Laboratory data

| compound | Debye temperature [K], measured |
|---|---|
| C (Fd-3m, diamond, effective value at T, natural type Ia, calorimetric, 1000 K) | 1830 |
| La1.85Ba0.15CuO4 (from T^3 term, calorimetric) | 440 |